Laboratory data

CuS (at 546 nm, covellite, along c) | measured | reflectance 24.3 %